Values from experiment

MgSiO3 (enstatite, 298 K) by measurement -> standard entropy 67.74 J/(mol K)